{"formula": "Al2O3 (R-3c, 300 K)", "source": "measured", "elastic constant C12 [GPa]": 163.6}
{"formula": "CoO (below Néel temperature, 110 K)", "source": "measured", "elastic constant C12 [GPa]": 183}
{"formula": "SiC (hexagonal (4H, 6H), one value given for both 4H and 6H)", "source": "measured", "elastic constant C12 [GPa]": 95}
{"formula": "HgS (cubic)", "source": "measured", "elastic constant C12 [GPa]": 62.2}
{"formula": "Cu0.773Zn0.227 (300 K)", "source": "measured", "elastic constant C12 [GPa]": 107.1}
{"formula": "CuZn (β-brass)", "source": "measured", "elastic constant C12 [GPa]": 102}
{"formula": "W (cubic, 298 K)", "source": "measured", "elastic constant C12 [GPa]": 200}
{"formula": "NiSO4(H2O)6 (tetragonal, 298 K)", "source": "measured", "elastic constant C12 [GPa]": 23.15}
{"formula": "Nb0.755Sn0.245 (300 K)", "source": "measured", "elastic constant C12 [GPa]": 112.4}
{"formula": "Ni (fcc, 0 K)", "source": "measured", "elastic constant C12 [GPa]": 150.8}
{"formula": "Cd (adiabatic, 298 K)", "source": "measured", "elastic constant C12 [GPa]": 39.7}
{"formula": "K (195 K)", "source": "measured", "elastic constant C12 [GPa]": 3.26}
{"formula": "CoSO4(H2O)7 (monoclinic, 298 K)", "source": "measured", "elastic constant C12 [GPa]": 20.5}
{"formula": "Nb (Im-3m, bcc)", "source": "measured", "elastic constant C12 [GPa]": 132}
{"formula": "NaF (Fm-3m, NaCl structure, adiabatic, 298 K)", "source": "measured", "elastic constant C12 [GPa]": 24.3}
{"formula": "MgO (periclase, 298 K)", "source": "measured", "elastic constant C12 [GPa]": 95.1}